Values from experiment

Gd2Cl3 (for Gd) was studied experimentally, and its effective paramagnetic moment equals 7.7 μB.
As measured, TbRh2Ge2 (for Tb) is found to have an effective paramagnetic moment of 10.3 μB.
As measured, ErH2 (apparent moment at ordinary temperatures, for Er) is found to have an effective paramagnetic moment of 9.8 μB.
NpO2(OH)2(H2O) (for Np) was studied experimentally, and its effective paramagnetic moment equals 1.91 μB.
As measured, K3Fe(CN)6 (for Fe, 300 K) is found to have an effective paramagnetic moment of 2.4 μB.
NaO2 (I, fcc, per O2- superoxide ion, for O) was studied experimentally, and its effective paramagnetic moment equals 2.07 μB.
Co0.5Mg0.5Al2O4 (Fd-3m, spinel, quenched from 1473 K, for Co) was studied experimentally, and its effective paramagnetic moment equals 4.76 μB.
As measured, GdS (apparent moment at ordinary temperatures, for Gd) is found to have an effective paramagnetic moment of 8.16 μB.